Experimental results

| composition | linear thermal expansion coefficient [10⁻⁶/K], measured |
|---|---|
| InSb (F-43m, zincblende, 10 K) | -0.06 |
| Sb (along a, 100 K) | 6 |
| Mo (99.9% purity, 293 to 773 K) | 5.6 |
| Er (P63/mmc, hcp (A3), in the basal plane, 297 K) | 7.9 |
| SiO2 (α-quartz, in the basal plane, 293 K) | 13.75 |
| V (298 K) | 8.1 |
| SiC (ceramic, alpha, sintered, 973 to 1773 K) | 6.08 |
| ZnS (hexagonal, 300 K) | 6.1 |
| La0.7Pb0.3FeO3 (in air, oxygen-deficient (O3-delta), 1073 to 1273 K) | 10.1 |
| Al2O3 (mean value used for cooling from the upper temperature, 298 to 1573 K) | 8.8 |
| Mg2SiO4 (Pnma, forsterite, mean coefficient) | 9.8 |
| Ag (nominal value, 300 K) | 18 |
| Y | 10.8 |
| Al2SiO5 (sillimanite, along a, 573 to 1173 K) | 2.3 |
| TiN (Fm-3m, sodium chloride structure) | 9.5 |
| MgSnB2O6 (along c) | 19 |
| Sn (β, along c) | 28.4 |
| W (hammered (cold-worked) rod) | 4.98 |
| SiO2 (amorphous, 99.9% pure silica) | 0.55 |
| NbC (Fm-3m, NaCl type, 298 to 1773 K) | 7.46 |
| Al2O3 (ceramic, 99.7% Al2O3, 373 to 573 K) | 7.2 |
| SiC (ceramic, mean up to this temperature) | 5.5 |
| Ag (Fm-3m, fcc, 83 to 273 K) | 17 |
| AlN (573 to 1273 K) | 5 |
| CuI | 19.2 |
| WC (hexagonal) | 5.09 |
| LiYF4 (along a, 100 K) | 2.36 |
| TiO2 (tetragonal, along a) | 7.86 |
| U (α, 298 K) | 13.5 |
| Pt (polycrystal, annealed, 296 K) | 8.8 |
| Os (polycrystal, 623 K) | 5.7 |
| SiO2 (crystalline SiO2, along c, 73 K) | 2.2 |